Te(OH)6(Rb2H2P2O7)2 (P21/n setting) by measurement -> unit cell a = 7.652 Å, b = 21.76 Å, c = 6.674 Å
ScP (Fm-3m, NaCl type, 298 K) by measurement -> unit cell a = 5.309 Å
InGaCoO4 (R-3m, (1,1)-type) by measurement -> unit cell a = 3.311 Å
ZnTe(N2H4)2 (β) by measurement -> unit cell a = 8.13 Å, b = 6.958 Å, c = 10.738 Å
Sr(In0.5Os0.5)O3 (Fm-3m, (NH4)3FeF6 type) by measurement -> unit cell a = 8.06 Å
RbZnBP2O8 (triclinic) by measurement -> unit cell a = 7.439 Å, b = 7.639 Å, c = 7.861 Å
W2C (B8_1) by measurement -> unit cell a = 2.992 Å, c = 4.725 Å
AgCaSb (NiTiSi type) by measurement -> unit cell a = 7.708 Å, b = 4.59 Å, c = 8.393 Å
Sm10Si6O24N2 (hexagonal) by measurement -> unit cell c = 6.98 Å
Fe (Im-3m, β (bcc), high-temperature paramagnetic phase) by measurement -> unit cell a = 2.9 Å
Ba3Tm(PO4)3 (I-43d, powder, eulytite) by measurement -> unit cell a = 10.464 Å
UNiGa (P-62m, Fe2P type, along c) by measurement -> unit cell c = 4.022 Å
CdHg (tetragonal) by measurement -> unit cell a = 3.94 Å, c = 2.916 Å
Ag2BaSnSe4 (orthorhombic) by measurement -> unit cell c = 8.338 Å
NiP (NiP type) by measurement -> unit cell a = 6.05 Å, b = 4.881 Å, c = 6.89 Å
Ni10P3Sn5 (T3, Ni10P3Sn5 type, triclinic) by measurement -> unit cell c = 10.117 Å
Y(Co0.84Mo0.16)12 (I4/mmm, ThMn12 type) by measurement -> unit cell a = 8.421 Å, c = 4.72 Å
K7Th6F31 (R-3) by measurement -> unit cell a = 15.293 Å
Pr0.36Ca0.64MnO3 (polycrystal, orthorhombic) by measurement -> unit cell a = 5.374 Å, b = 5.369 Å, c = 7.576 Å
CeCu2Si2 (I4/mmm, ThCr2Si2 type) by measurement -> unit cell a = 4.1 Å, c = 9.94 Å
Ba2NiCoF9 (tetragonal) by measurement -> unit cell a = 20.553 Å, c = 15.355 Å
MoN0.90 (film, cubic, oriented on MgO, grown at 500 C) by measurement -> unit cell a = 4.23 Å
MnCl2 (hexagonal cell, 298 K) by measurement -> unit cell a = 3.686 Å
Y0.9Tm0.1Se (Fm-3m, rock-salt) by measurement -> unit cell a = 5.716 Å
CdEr (Pm-3m, CsCl type, 298 K) by measurement -> unit cell a = 3.685 Å
PbMoO4 by measurement -> unit cell a = 5.43 Å, c = 12.1 Å
Ni3Nb (δ, orthorhombic) by measurement -> unit cell a = 5.11 Å, b = 4.25 Å
FeNiN (P4/mmm) by measurement -> unit cell a = 2.83 Å, c = 3.713 Å
Ba1.6PI0.2 (I-43d, anti-Th3P4 type) by measurement -> unit cell a = 9.86 Å
ReF5 (VF5 type) by measurement -> unit cell a = 5.7 Å, b = 17.23 Å, c = 7.67 Å
CeVO3 (orthorhombic perovskite, Pbnm, 298 K) by measurement -> unit cell a = 5.514 Å, b = 5.557 Å, c = 7.808 Å
Ga3Nd3Ge2S3O10 (hexagonal) by measurement -> unit cell a = 10.016 Å, c = 7.337 Å